[experimental] KH2AsO4 (wavelength within 546-633 nm, in the basal plane): refractive index = 1.57
[experimental] Mo (at 2480 nm): refractive index = 1.37
[experimental] Ca5(PO4)3Cl (at 589 nm, chlorapatite, in the basal plane): refractive index = 1.667
[experimental] Cu (at 550 nm): refractive index = 0.76
[experimental] Ge (at 2100 nm): refractive index = 4.095
[experimental] Al2SiO5 (Pnnm, at 589 nm, andalusite, extrapolated to pure composition, greatest principal value): refractive index = 1.6434
[experimental] Ge (4e+18 carriers per cm³, at 24000 nm, n-type, lowered by free carriers): refractive index = 2
[experimental] Ho3Al5O12 (at 589 nm): refractive index = 1.8567
[experimental] PbMoO4 (at 589 nm, wulfenite, greatest principal value): refractive index = 2.403
[experimental] ZnS (F-43m, at 3000 nm, zincblende): refractive index = 2.26
[experimental] CaCO3 (Pnma, at 587.57 nm, aragonite, least principal value, 393 K): refractive index = 1.5288
[experimental] La3Ga5SiO14 (at 589 nm, langasite, least principal value): refractive index = 1.909